compound	zone-centre LO phonon (experimental) [cm⁻¹]
CdF2 (Fm-3m, fluorite, 298 K)	404
Ga0.47In0.53As (GaAs-like mode)	271
AlAs (F-43m, zincblende)	402
Ge (Fd-3m, diamond, 300 K)	300.6
CuCl (F-43m, zincblende)	207
InP (F-43m, zincblende, 298 K)	351
GaN (P63mc, film, wurtzite, A1, zero-pressure value of linear fit)	736.5
RbI (Fm-3m, NaCl structure, 300 K)	100
NaI (Fm-3m, NaCl type)	180
AlSb (F-43m, sphalerite)	339
InN (P63mc, wurtzite, E1, 300 K)	570
PuO2 (1LO Raman band)	578
AlN (wurtzite, A1, 532 nm excitation, 298 K)	888.7
LiF (Fm-3m, NaCl structure, 298 K)	660
GaAs	290.5
GaP (zincblende)	403
SiC (F-43m, film, 3C, n-type film on Si(100), 298 K)	970
InP (300 K)	347.1
InAs	236
LiBr (Fm-3m, NaCl type)	325
SiC (film, 3C, 9.1 um film on Si(100), under tensile biaxial stress, 298 K)	973.2
GaN (film, wurtzite, A1, Be-implanted, not annealed, 298 K)	735.3
ZnSe (cubic)	252
Al0.24Ga0.76N (film, A1, along c)	780.6